Measurements on K0.84Na0.16AlSi3O8 (powder, adularia, cold-pressed powder, 10 kHz, ionic mechanism favoured but not proven, 673 to 1173 K) yield an activation energy of ionic conduction of 83 kJ/mol.
Measurements on Li0.45La0.85ScO3 (Pnma, ceramic, orthorhombic perovskite, total conductivity (bulk plus grain boundary), nominal composition, for Li) yield an activation energy of ionic conduction of 61 kJ/mol.